Reported measurements

formula	breakdown field (experimental) [MV/cm]
BaTiO3 (dc, 0.02 cm thick, 298 K)	0.117
SiO2 (amorphous, film, 27 nm thermal gate oxide in MOS structure, Ar plasma-jet-cleaned Si, averaged)	9.6